Reported measurements

formula	unit cell (lab-measured)
Cu2MnGeTe4 (tetragonal)	a = 5.99 Å, c = 11.98 Å